Measured properties

[experimental] CaO: unit cell = a = 4.81 Å
[experimental] LuCrB4 (298 K): unit cell = a = 5.883 Å
[experimental] Ca5(PO4)3OH (hydroxyapatite, prepared from very dilute solutions): unit cell = a = 9.421 Å, c = 6.882 Å
[experimental] NaZn3H2(AsO4)3 (o'danielite, alluaudite type): unit cell = a = 12.113 Å, b = 12.445 Å, c = 6.793 Å
[experimental] PmF3 (hexagonal): unit cell = a = 6.97 Å
[experimental] CuGaSe2 (F-43m, film, sphalerite, cubic sphalerite subcell, spray pyrolysis): unit cell = a = 5.6 Å
[experimental] Ni(OH)2 (P-3m1, C6): unit cell = a = 3.131 Å
[experimental] CaFeSi2O6 (hedenbergite, diopside type): unit cell = a = 9.854 Å, b = 9.024 Å, c = 5.263 Å
[experimental] PbMnTeO6 (kuranakhite): unit cell = a = 5.1 Å, b = 8.9 Å, c = 5.3 Å
[experimental] BaLa0.9Pr0.1InO4 (powder, monolayer Ruddlesden-Popper perovskite, orthorhombic): unit cell = a = 12.968 Å, b = 5.911 Å, c = 5.917 Å
[experimental] HoI3 (R-3, BiI3 type): unit cell = a = 7.474 Å, c = 20.817 Å
[experimental] K2UF6 (β2, hexagonal): unit cell = a = 6.53 Å, c = 4.04 Å
[experimental] PbGa2S4 (orthorhombic): unit cell = a = 20.69 Å
[experimental] Na (bcc): unit cell = a = 4.23 Å
[experimental] LaB6 (77 K): unit cell = a = 4.153 Å
[experimental] Mn2SiO4 (tephroite, olivine type): unit cell = a = 4.871 Å, b = 10.636 Å, c = 6.232 Å
[experimental] InBi (P4/nmm, tetragonal PbO (B10) type): unit cell = a = 5 Å
[experimental] Th0.0603U0.9397Be13: unit cell = a = 10.264 Å
[experimental] FeAl2(PO4)2(OH)2(H2O)6 (vauxite): unit cell = c = 6.158 Å
[experimental] W (Im-3m, bcc, recovered after high-pressure laser heating, 298 K): unit cell = a = 3.163 Å
[experimental] ThS (cubic): unit cell = a = 5.685 Å
[experimental] BiOCl (P4/nmm, PbFCl type): unit cell = a = 3.89 Å, c = 7.36 Å
[experimental] Co(Fe(CN)6)0.67(H2O)4 (powder, face-centered cubic Prussian blue type): unit cell = a = 10.32 Å
[experimental] RbBr (Fm-3m, powder, NaCl type, 300 K): unit cell = a = 6.893 Å
[experimental] MoB (α, tetragonal): unit cell = a = 3.11 Å, c = 16.95 Å
[experimental] K12Al12Si12O48 (zeolite A (LTA), pseudocubic subcell, dehydrated): unit cell = a = 12.31 Å
[experimental] CaTiO3 (perovskite, Pbnm): unit cell = a = 5.404 Å, b = 5.422 Å, c = 7.651 Å
[experimental] Ho2ZrS5 (orthorhombic): unit cell = a = 11.478 Å, b = 7.211 Å, c = 7.715 Å
[experimental] Co (fcc, 300 K): unit cell = a = 3.545 Å
[experimental] MgP4O11: unit cell = c = 14.521 Å
[experimental] CuFe2S3 (cubanite): unit cell = a = 6.233 Å, b = 11.117 Å, c = 6.46 Å
[experimental] Rb3Re3Cl12: unit cell = a = 10.495 Å, b = 14.893 Å, c = 12.129 Å